formula, source, unit cell
"LuRh2 (Fd-3m, C15 Cu2Mg type)", measured, a = 7.412 Å
"GaMnSb (tetragonal, metastable, synthesised at 6 GPa from 1:1 GaSb and Mn)", measured, "a = 6.426 Å, c = 5.349 Å"
"ZnKPO4 (P63, tridymite-like, hexagonal)", measured, "a = 18.14 Å, c = 8.504 Å"
Yb6Ge2.5S14 (hexagonal), measured, "a = 9.712 Å, c = 5.812 Å"
Ca4Al8Si16O48(H2O)14 (leonhardite), measured, "a = 14.75 Å, b = 13.083 Å, c = 7.57 Å"
"U(SiO4)0.4(OH)2.4 (I41/amd, coffinite, zircon type)", measured, "a = 6.995 Å, c = 6.263 Å"
"Cu2CdSiSe4 (orthorhombic, low-temperature modification)", measured, b = 6.824 Å
ZnO (bulk), measured, c = 5.206 Å